When Mo is measured, the density is 10 g/cm³.
When Mo3Si (Pm-3n, A15) is measured, the density is 9 g/cm³.
Researchers measured Mn5Si3 (hexagonal, theoretical density) and found that its density is 6 g/cm³.
When SO2(NH2)2 (Fdd2) is measured, the density is 1.8 g/cm³.
Researchers measured CaV4O10(H2O)5 (P-1, melanovanadite, calculated from X-ray cell) and found that its density is 2.5 g/cm³.
When CsMnBr3 (P63/mmc, CsNiCl3 type) is measured, the density is 4.3 g/cm³.
When Cr2O3 (R-3c, corundum, 298 K) is measured, the density is 5.2 g/cm³.
Researchers measured CaAl2Si2O8 (P-1, anorthite) and found that its density is 2.8 g/cm³.
When Pb5Cu4Cl10(OH)8(H2O)2 (pseudoboleite) is measured, the density is 4.8 g/cm³.
When SiC (F-43m, β, 2273 K) is measured, the density is 3.1 g/cm³.
Researchers measured SiO2 (coesite, specific gravity of mineral) and found that its density is 2.9 g/cm³.
Researchers measured NaMgF3 (orthorhombic perovskite, 298 K) and found that its density is 3.1 g/cm³.
Researchers measured SiC (α, 300 K) and found that its density is 3.2 g/cm³.
Researchers measured CaHPO4 (monetite, triclinic, calculated from X-ray cell, 298 K) and found that its density is 2.9 g/cm³.
Researchers measured Cu2(PO4)(OH) (Pnnm, libethenite) and found that its density is 3.9 g/cm³.
When CdSO4 (293 K) is measured, the density is 4.7 g/cm³.
Researchers measured (NH4)2B4O7(H2O)4 (293 K) and found that its density is 1.6 g/cm³.
Researchers measured SiO2 (β-cristobalite (low-temperature form, tetragonal), 293 K) and found that its density is 2.3 g/cm³.
Researchers measured AgHgAsS3 (C2/c, laffittite, synthetic) and found that its density is 6.1 g/cm³.
When MgSO4(H2O) (monoclinic) is measured, the density is 2.5 g/cm³.
When N (solid, frozen solid) is measured, the density is 1 g/cm³.
When Mn2ZnO4 is measured, the density is 5.2 g/cm³.
Researchers measured SiC (ceramic, engineering ceramic, approximate) and found that its density is 3.2 g/cm³.
When YC2 is measured, the density is 4.6 g/cm³.